formula	bulk modulus (experimental) [GPa]
SnTe (cubic, from single-crystal elastic constants, 250 K)	43.3
LaSb	71.5